Reported measurements

| compound | bulk modulus [GPa], experimental |
|---|---|
| Bi | 30 |
| Al (fcc, low-temperature limit) | 79.38 |
| CsBr (isothermal, 298 K) | 14.57 |
| Fe3.18Al1.64Si3.18O12 (garnet, isothermal, K0' fixed at 4, 298 K) | 164.6 |
| Al67Ti25Cr8 (Pm-3m, L1_2) | 75 |
| NaCl (isothermal, 298 K) | 23.7 |
| Mg2Al14O23 (Fd-3m, spinel, adiabatic, 298 K) | 202.63 |
| MgY (Pm-3m, Voigt average from measured stiffnesses) | 42 |
| NaI (Fm-3m, rock salt, adiabatic, 300 K) | 16.09 |
| CaF2 (Fm-3m, fluorite) | 86.4 |
| Hg2Cl2 (tetragonal, adiabatic, Hill average of single-crystal constants, 298 K) | 20.94 |
| NaCl (polycrystal, cubic, 293 K) | 25 |
| BN (F-43m, zincblende) | 358 |
| KCl (Fm-3m, rock salt, adiabatic, 298 K) | 18.33 |
| CaO | 112 |
| KVO3 (isothermal, linear P-V fit) | 84.7 |
| Mg10Si3O14(OH)4 (superhydrous phase B, pressure derivative 5.8, quartz pressure standard, 300 K) | 142.6 |
| Li (measurement temperature between 1 and 300 K) | 11.6 |
| Cu (Fm-3m, fcc, Hill average from measured single-crystal constants, 298 K) | 138.3 |
| Na (cubic, from single-crystal elastic constants, 293 K) | 6.6 |
| SiO2 (quartz, 298 K) | 38.3 |
| MgSiO3 (polycrystal, majorite, tetragonal garnet, adiabatic) | 166 |
| KCl (Fm-3m, rock salt, isothermal, from single-crystal elastic constants, 298 K) | 17.52 |
| TlCl (cubic) | 23.56 |
| CaCO3 (R-3c, calcite, Reuss value from measured single-crystal elastic constants, 398 K) | 70.7 |
| SnO2 (ZrO2 type) | 259 |
| LiH (polycrystal, 7Li isotope, Voigt average of single-crystal constants, 298 K) | 32 |
| BaFeSi4O10 (gillespite I (tetragonal), isothermal) | 62 |
| Ni (polycrystal, annealed, commercial purity) | 176 |
| RhSb3 (Im-3, powder, skutterudite, Birch fit below 10 GPa, B0' fixed at 6, 298 K) | 95 |
| Fe0.60Ni0.40 (paramagnetic-state modulus) | 129 |
| NiS (P63/mmc, powder, NiAs type, isothermal) | 156 |